Values from experiment

composition, source, linear thermal expansion coefficient [10⁻⁶/K]
Fe (20 K), experimental, 0.116
"BaZr0.7Ce0.2Y0.1O3 (dry, oxygen-deficient (O3-delta))", experimental, 12.7